Experimental results

When Cu (Fm-3m, fcc) is measured, the heat of fusion is 3.1 kcal/mol.

Researchers measured AlCl3 and found that its heat of fusion is 8.5 kcal/mol.

When AgCl is measured, the heat of fusion is 2.9 kcal/mol.

Researchers measured DyCl3 (C2/m, AlCl3 type) and found that its heat of fusion is 6.1 kcal/mol.

When InSb is measured, the heat of fusion is 11 kcal/mol.

When GaAs (F-43m, zincblende) is measured, the heat of fusion is 23 kcal/mol.

Researchers measured Sm and found that its heat of fusion is 2.1 kcal/mol.

Researchers measured PH3 and found that its heat of fusion is 0.27 kcal/mol.

Researchers measured Li (bcc) and found that its heat of fusion is 0.71 kcal/mol.

Researchers measured Sb4O6 and found that its heat of fusion is 29 kcal/mol.

When ThCl4 (at melting temperature) is measured, the heat of fusion is 15 kcal/mol.

When SrI2 is measured, the heat of fusion is 4.7 kcal/mol.

When SrBr2 is measured, the heat of fusion is 2.5 kcal/mol.

Researchers measured Al2O3 and found that its heat of fusion is 28 kcal/mol.

Researchers measured U (γ) and found that its heat of fusion is 2 kcal/mol.

When Bi2Te3 is measured, the heat of fusion is 29 kcal/mol.

When La is measured, the heat of fusion is 1.5 kcal/mol.